[measured] Tb (helical order): Néel temperature = 229 K
[measured] NdTi2Al20 (Fd-3m, CeCr2Al20 type): Néel temperature = 1.4 K
[measured] LaVO3 (perovskite): Néel temperature = 137 K
[measured] EuMg5: Néel temperature = 7.8 K
[measured] La0.333Sr0.667MnO3 (bulk, approximate value): Néel temperature = 230 K
[measured] NiO: Néel temperature = 520 K
[measured] Au2Mn1.25In0.75: Néel temperature = 233 K
[measured] EuTiO3 (Pm-3m, cubic perovskite): Néel temperature = 5.3 K
[measured] NiCl2 (hexagonal magnetic-ion lattice): Néel temperature = 50 K
[measured] RbFeF4 (α): Néel temperature = 133 K
[measured] Nd0.5Sr0.5MnO3 (perovskite, coincides with charge/orbital ordering; ferromagnetic above): Néel temperature = 160 K
[measured] Mn27Si47 (possible second-phase effects): Néel temperature = 42 K
[measured] HoMnO3 (Mn sublattice ordering): Néel temperature = 75 K
[measured] Fe0.5409Co0.4591Cl2: Néel temperature = 18.1 K
[measured] CsNiF3 (3D ordering of ferromagnetic chains): Néel temperature = 2.65 K
[measured] RbMnF3: Néel temperature = 84 K
[measured] Tb(Ni0.6Co0.4)2B2C: Néel temperature = 11 K
[measured] ErFeO3 (Fe sublattice ordering): Néel temperature = 642 K
[measured] RbMnF3 (cubic perovskite): Néel temperature = 83 K
[measured] TbRhO3 (Pnma, GdFeO3-type orthorhombic perovskite): Néel temperature = 1.9 K
[measured] Dy (helical to paramagnetic): Néel temperature = 176 K
[measured] IrMn3 (cubic): Néel temperature = 960 K
[measured] RuSr2GdCu2O8 (P4/mmm, polycrystal, Ru sublattice, susceptibility peak at zero dc field): Néel temperature = 130 K
[measured] FeF3 (pyrochlore, noncollinear antiferromagnet): Néel temperature = 20 K